compound	unit cell (measured)
Ni3Sn2 (P63/mmc, NiAs type, composition may deviate from nominal)	a = 4.08 Å, c = 5.17 Å
Cr(PO3)3 (P63cm, powder, E-form (cyclononaphosphate))	a = 11.017 Å, c = 9.381 Å
ZnSO4 (barite type)	a = 8.588 Å, b = 6.74 Å, c = 4.77 Å
Ba2Ti2Fe2As4O (I4/mmm, intergrowth of BaFe2As2 and BaTi2As2O)	a = 4.028 Å, c = 27.344 Å
SiC (hexagonal (listed as wurtzite))	a = 3.081 Å
Ti3InN (Pm-3m, perovskite)	a = 4.19 Å
BaTiO3	a = 4.01 Å
RbH (Fm-3m, rock salt)	a = 6.05 Å
V (bcc)	a = 3.026 Å
Th0.925Tm0.075O1.9625 (Fm-3m, fluorite, 1368 K)	a = 5.646 Å
NbCl5(NSCl) (triclinic, alpha 83.32, beta 78.52, gamma 82.26 deg)	a = 6.367 Å, b = 12.155 Å, c = 12.668 Å
Ni5P4 (Ni5P4 type)	a = 6.799 Å